InAs | experimental | spin-orbit splitting of the valence band 0.39 eV
GaSb | experimental | spin-orbit splitting of the valence band 0.82 eV
GaP (F-43m, zincblende) | experimental | spin-orbit splitting of the valence band 0.082 eV
GaSb (F-43m, zincblende) | experimental | spin-orbit splitting of the valence band 0.77 eV
NaI | experimental | spin-orbit splitting of the valence band 1.17 eV
ZnSe (298 K) | experimental | spin-orbit splitting of the valence band 0.43 eV
ZnSe (F-43m, zincblende, low temperature) | experimental | spin-orbit splitting of the valence band 0.43 eV
AlAs (298 K) | experimental | spin-orbit splitting of the valence band 0.28 eV
Si (Fd-3m, diamond, at liquid nitrogen or helium temperature) | experimental | spin-orbit splitting of the valence band 0.044 eV
SbI3 (R-3, from separation of n=1 exciton peaks) | experimental | spin-orbit splitting of the valence band 0.37 eV
ZnGeAs2 (I-42d, chalcopyrite, from observed transition splittings, crystal field separated) | experimental | spin-orbit splitting of the valence band 0.31 eV
RbCl | experimental | spin-orbit splitting of the valence band 0.15 eV